Values from experiment

In the laboratory, GaAs (average over x, y, z directions, 300 K) shows a hole mass of 0.48 m_e.

In the laboratory, Si (light holes, 300 K) shows a hole mass of 0.153 m_e.

According to lab measurements, CdS (wurtzite, zincblende, 300 K) has a hole mass of 0.8 m_e.

According to lab measurements, GaSb (heavy holes) has a hole mass of 0.3 m_e.

According to lab measurements, GaSb (F-43m, zinc blende, heavy holes, 300 K) has a hole mass of 0.33 m_e.

According to lab measurements, InSb (density-of-states, 100 K) has a hole mass of 0.431 m_e.

According to lab measurements, HgTe (heavy holes, 298 K) has a hole mass of 0.5 m_e.

According to lab measurements, InSb (mean over directions, light holes) has a hole mass of 0.016 m_e.

According to lab measurements, Si (density-of-states, split-off band ignored) has a hole mass of 0.6 m_e.

In the laboratory, GaAs (cubic (Td), light holes) shows a hole mass of 0.07 m_e.

According to lab measurements, PbSe (Fm-3m, rock-salt) has a hole mass of 0.1 m_e.

In the laboratory, Si (Fd-3m, diamond, heavy holes, 300 K) shows a hole mass of 0.5 m_e.

In the laboratory, Si (band curvature mass, heavy holes, 298 K) shows a hole mass of 0.52 m_e.

According to lab measurements, GaSb (F-43m, zincblende, light holes, 295 K) has a hole mass of 0.05 m_e.

In the laboratory, PbTe (cubic, 298 K) shows a hole mass of 0.29 m_e.

According to lab measurements, GaAs (6.7e+19 carriers per cm³, heavily doped p-type, 300 K) has a hole mass of 0.38 m_e.

According to lab measurements, Si (density-of-states, light and heavy holes combined) has a hole mass of 0.59 m_e.

According to lab measurements, CuGaSe2 (I-42d, chalcopyrite) has a hole mass of 1.2 m_e.